{"formula": "DyCrO4 (I41/a, powder, scheelite, 80 K)", "source": "measured", "unit cell": "a = 5.02 Å, c = 11.31 Å"}
{"formula": "CdBr2 (R-3m, CdCl2 type)", "source": "measured", "unit cell": "a = 3.95 Å"}
{"formula": "ZnIn2S4 (polytype XII_b)", "source": "measured", "unit cell": "c = 148.08 Å"}
{"formula": "GdFeO3 (GdFeO3-type orthorhombic perovskite, 298 K)", "source": "measured", "unit cell": "a = 5.35 Å, b = 5.61 Å, c = 7.67 Å"}